Experimental results

InSb (highest purity material, 77 K) | lab-measured | hole mobility 1 m²/(V s)
Bi0.92Sb0.08 (3.2e+17 carriers per cm³, cyclotron mobility, magnetic field along x1, p-type, 0.01% Sn, 77 K) | lab-measured | hole mobility 7.7 m²/(V s)
Si (undoped, 300 K) | lab-measured | hole mobility 0.047 m²/(V s)
Ge (relatively pure p-type, 100 K) | lab-measured | hole mobility 2.8 m²/(V s)